[measured] Ni (from H2 gas, for H, 358 K): diffusion coefficient = 1.16e-08 cm²/s